E_g(Ag₂BaGeSe₄) = 1.57 eV. The forbidden gap of YNiGe₃ is 0 eV, as it is metallic.